Measured properties

- IrGe1.5Se1.5 (cubic): unit cell (experimental) a = 8.559 Å
- UO2 (cubic): unit cell (experimental) a = 5.481 Å
- U4Sb3 (hexagonal): unit cell (experimental) a = 9.27 Å, c = 6.2 Å
- CrMn3 (P42/mnm, D8b (sigma)): unit cell (experimental) a = 8.86 Å, c = 4.59 Å
- K4Na5Al3B21O47H13 (298 K): unit cell (experimental) a = 11.626 Å, b = 20.972 Å
- Li2ZnI4 (powder, olivine type): unit cell (experimental) a = 14.803 Å, b = 8.56 Å, c = 7.012 Å
- LiFePO4F (triclinic): unit cell (experimental) b = 5.304 Å
- ZrNi: unit cell (experimental) a = 3.275 Å, b = 9.957 Å, c = 4.109 Å